CrSiTe3 (E_g = 0.4 eV) is a narrow-gap material. UAsTe is a metal (E_g = 0 eV).